Values from experiment

SeCl4 (monoclinic, 123 K) by measurement -> monoclinic angle β 117 °
SiO2 (powder, zeolite ZSM-12) by measurement -> monoclinic angle β 107.72 °
BaBr2(H2O)2 (monoclinic) by measurement -> monoclinic angle β 113.61 °
Te3Cl2 by measurement -> monoclinic angle β 100.74 °
F (α, mC8) by measurement -> monoclinic angle β 102.17 °
(NH4)2PO3F(H2O) by measurement -> monoclinic angle β 98.42 °
K0.455Na0.455Li0.09Nb0.91Bi0.09O3 (ceramic, perovskite, monoclinic cell) by measurement -> monoclinic angle β 90.35 °
Ca2Al(PO4)2(OH) (bearthite) by measurement -> monoclinic angle β 112.57 °